In the laboratory, ZnO (isotropic average from single-crystal elastic constants, 298 K) shows a bulk modulus of 143 GPa.

In the laboratory, Zr (hexagonal) shows a bulk modulus of 91 GPa.

In the laboratory, Ge (298 K) shows a bulk modulus of 74.9 GPa.

In the laboratory, Pd (cubic, 298 K) shows a bulk modulus of 193.06 GPa.

According to lab measurements, FeTiO3 (R-3, ilmenite, isothermal, K' fitted as 8) has a bulk modulus of 170 GPa.

In the laboratory, CaO shows a bulk modulus of 102 GPa.

In the laboratory, ZnS (sphalerite, isotropic polycrystalline average) shows a bulk modulus of 75.2 GPa.

In the laboratory, SiO2 (amorphous, 298 K) shows a bulk modulus of 37 GPa.